Values from experiment

| compound | formation enthalpy [kcal/mol], measured |
|---|---|
| UO3 (γ, 298 K) | -292.4 |
| Sr3N2 (298 K) | -93.4 |
| CrCl3(H2O)6 (violet [Cr(H2O)6]Cl3) | -586.2 |
| Co(OH)2 (298 K) | -131.5 |
| As2O3 | -154.67 |
| LiTl (298 K) | -12.8 |
| Li2O (298 K) | -142.9 |
| HfCl4 | -233.9 |
| Li2SO4(H2O) (298 K) | -414.2 |
| AuCl3 (298 K) | -28.1 |
| CoBr2(H2O)6 (298 K) | -485.1 |
| AlBr3 (298 K) | -123.4 |
| PrTl3 (Pm-3m, AuCu3 type, 298 K) | -43.77 |
| CaCO3 (Pnma, aragonite, 298 K) | -289.54 |
| Al2O3 (298 K) | -388 |
| CuAl (298 K) | -9.5 |